Experimental results

| formula | refractive index, experimental |
|---|---|
| (NH4)2Mg(SO4)2(H2O)6 (P21/c, at 589 nm, boussingaultite, least principal value) | 1.47 |
| Lu3Al5O12 (Pr-doped) | 1.84 |
| BiB3O6 (greatest principal value) | 1.919 |
| KCa4Si8O20F(H2O)8 (at 589 nm, apophyllite, least principal value) | 1.534 |
| InSb (at 5500 nm, coarsely rounded value) | 4 |
| C (diamond, rounded nominal value) | 2.4 |
| LaPO4 (P21/c, at 589 nm, monazite, middle principal value) | 1.787 |
| TiSi2 (at 193.7 nm, C54, along b) | 0.649 |
| K2Si4O9(H2O) (at 589 nm, orthorhombic, single value) | 1.53 |
| AgI (along c) | 2.22 |
| Se (at 1152.3 nm, trigonal (point group 32), along c, 296 K) | 3.573 |
| Fe6(PO4)4(OH)5(H2O)4 (C2/c, at 589 nm, beraunite, middle principal value) | 1.786 |